Experimental results

## CuCl
Experimental results
static permittivity: 9.8

## HfO2 (film, reactively sputtered)
Experimental results
static permittivity: 24

## RbCl (at 2 MHz)
Experimental results
static permittivity: 5

## S (along principal axis 3 (largest of three))
Experimental results
static permittivity: 4.6

## ZnTe (F-43m, zincblende, 300 K)
Experimental results
static permittivity: 9

## ZnSe
Experimental results
static permittivity: 9.1

## Sn (diamond)
Experimental results
static permittivity: 24

## LiNbO3 (constant stress, in the basal plane)
Experimental results
static permittivity: 84

## Sr0.6Ca2.4Ti2O7 (ceramic, at microwave frequency)
Experimental results
static permittivity: 60

## Na0.5K0.5NbO3 (film, perovskite, at 1 kHz, 1.3 um film on SiO2/Si(001))
Experimental results
static permittivity: 114

## Ba4Nd7.467Bi1.867Ti18O54 (ceramic, at microwave frequencies)
Experimental results
static permittivity: 98

## SrTiO3 (ceramic, at 1 MHz, 213 K)
Experimental results
static permittivity: 367